Reported measurements

NiAsS (gersdorfite, cubic) by measurement -> unit cell a = 5.69 Å
TbMo6Se8 (R-3, rhombohedral, hexagonal axes) by measurement -> unit cell a = 9.42 Å, c = 11.8 Å
B4C (R-3m, rhombohedral) by measurement -> unit cell a = 5.6 Å, c = 12.07 Å
Nb2O5 (TT, monoclinic, apparently stabilised by impurities, 298 K) by measurement -> unit cell a = 7.23 Å, b = 15.7 Å, c = 7.18 Å
Bi1.7Pb0.25Sr1.47Ca2.54Cu3.1O10 (orthorhombic, unspecified oxygen excess) by measurement -> unit cell a = 5.41 Å, b = 5.41 Å, c = 37.07 Å
NiSe (P63/mmc, NiAs type, composition may deviate from nominal) by measurement -> unit cell a = 3.66 Å, c = 5.33 Å
FeF3(H2O)0.33 (hexagonal tungsten bronze) by measurement -> unit cell a = 7.42 Å, b = 12.73 Å, c = 7.53 Å
Zn2PO4(OH) (tarbuttite) by measurement -> unit cell a = 5.66 Å, b = 6.43 Å, c = 5.52 Å
Ba0.3Nd0.7CoO3 (powder, pseudocubic perovskite, doubled pseudocubic cell, nominal oxygen content) by measurement -> unit cell a = 7.67 Å
Ni3S4 (Fd-3m, spinel) by measurement -> unit cell a = 9.52 Å
Tm2V2O7 (Fd-3m, cubic) by measurement -> unit cell a = 9.96 Å
SnTe (Fm-3m, rock salt) by measurement -> unit cell a = 6.32 Å
Pb2Bi0.2Nb2O7.3 (pyrochlore superlattice) by measurement -> unit cell a = 7.47 Å, c = 66.14 Å
LiHg3 (hexagonal) by measurement -> unit cell a = 6.24 Å, c = 4.79 Å
Mg12Nd (β bct, precipitate in Mg alloy) by measurement -> unit cell a = 10.3 Å, c = 5.93 Å
Eu3Ga5O12 (Ia-3d, garnet) by measurement -> unit cell a = 12.41 Å
V10O24(H2O)12 (bariandite) by measurement -> unit cell a = 11.7 Å, b = 3.63 Å, c = 29.06 Å
Ca2FeO3Br (P4/nmm) by measurement -> unit cell a = 3.84 Å, c = 14.18 Å
ThAl (ThAl type) by measurement -> unit cell a = 11.45 Å, b = 4.42 Å, c = 4.19 Å
Sn (body-centred tetragonal) by measurement -> unit cell a = 5.83 Å, c = 3.18 Å
LaB2C2 (P-42c) by measurement -> unit cell a = 3.82 Å, c = 7.92 Å
CsCl (Fm-3m, rock-salt) by measurement -> unit cell a = 7.03 Å
AgFe3(SO4)2(OH)6 (argentojarosite, synthetic) by measurement -> unit cell c = 16.56 Å
W (β, complex cubic, 291 K) by measurement -> unit cell a = 5.05 Å